Experimental results

Hg(NO3)2 by measurement -> density 4.4 g/cm³
Ni (polycrystal, wrought) by measurement -> density 8.9 g/cm³
Al2SiO5 (P-1, kyanite, 298 K) by measurement -> density 3.7 g/cm³
CeAl3(AsO4)2(OH)6 (R-3m, arsenoflorencite-(Ce), natural sample, some La and Nd on Ce site) by measurement -> density 4.1 g/cm³
Ba6Dy2Al4O15 (theoretical full density) by measurement -> density 5.7 g/cm³
Pu2S3 (I-43d, Th3P4 type, from X-ray cell; phase range Pu2S3 to Pu3S4) by measurement -> density 8.4 g/cm³
Be2SiO4 (R-3, phenacite, from X-ray cell) by measurement -> density 3 g/cm³
Pu (β, body-centred monoclinic, phase stable at 119-218 C) by measurement -> density 18 g/cm³